## Sb2S3 (film, 1e+20 carriers per cm³, indirect, anodic film, n-type)
Measured results
band gap: 1.77 eV

## Cd0.7Zn0.3Se
Measured results
band gap: 2.0 eV

## GaAs (direct, from fit to optical data extrapolated to 0 K, 0 K)
Measured results
band gap: 1.52 eV

## Si (indirect, 0 K)
Measured results
band gap: 1.15 eV

## In0.49Ga0.51P
Measured results
band gap: 1.86 eV

## Sm2GeSe5 (compound's existence disputed by later work)
Measured results
band gap: 1.98 eV

## In0.37Ga0.63As0.89Sb0.11 (approximately lattice-matched to InP)
Measured results
band gap: 0.67 eV

## PbO
Measured results
band gap: 2.8 eV

## CaO
Measured results
band gap: 6.5 eV

## AlAs (F-43m, zincblende, indirect, X-point, 300 K)
Measured results
band gap: 2.16 eV

## Ne (solid, 0 K)
Measured results
band gap: 21.69 eV

## CdTe (F-43m, zincblende, 300 K)
Measured results
band gap: 1.58 eV

## GaN (P63mc, wurtzite, 300 K)
Measured results
band gap: 3.43 eV

## SiC (F-43m, 3C, excitonic gap, Eg minus exciton binding energy, 2 K)
Measured results
band gap: 2.39 eV

## GaAs (direct, Gamma8 to Gamma6)
Measured results
band gap: 1.52 eV

## SnSe
Measured results
band gap: 0.95 eV

## AgGaGe4S10 (orthorhombic, before annealing)
Measured results
band gap: 2.9 eV

## CdTe (direct, near 0 K, 0 K)
Measured results
band gap: 1.61 eV

## K2Hg3Sn2S8 (α, orthorhombic)
Measured results
band gap: 2.39 eV

## CsCdGdSe3 ((001) face)
Measured results
band gap: 2.54 eV

## Tl6SeI4
Measured results
band gap: 1.86 eV

## SiO2 (amorphous, approximate value)
Measured results
band gap: 8.5 eV

## CdTe (film, direct, electrodeposited film, optical absorption)
Measured results
band gap: 1.5 eV

## AlN (direct, optical absorption, 5 K)
Measured results
band gap: 6.28 eV